Reported measurements

By experiment, one obtains for SrFe(CN)5NO(H2O)4 a unit cell of a = 20.08 Å, b = 7.51 Å, c = 8.42 Å.
Measurements on YAlO3 (Pnma setting) yield a unit cell of a = 5.33 Å, b = 7.375 Å, c = 5.18 Å.
By experiment, one obtains for F (α, mC8, 4.2 K) a unit cell of a = 5.5 Å, c = 7.28 Å.
Measurements on Pm2O3 (P-3m1, A-type hexagonal) yield a unit cell of a = 3.802 Å, c = 5.954 Å.
Measurements on Ni3Sn (P63/mmc, LT, Mg3Cd type) yield a unit cell of a = 5.298 Å.
By experiment, one obtains for CrSb2 (loellingite) a unit cell of a = 6.02 Å.
By experiment, one obtains for Sr2P2O7 (α) a unit cell of a = 8.91 Å, b = 5.403 Å, c = 13.105 Å.
By experiment, one obtains for NiSe (P63/mmc, powder, NiAs type (β), Ni-rich phase boundary, cooled from 550 °C, 293 K) a unit cell of a = 3.661 Å, c = 5.356 Å.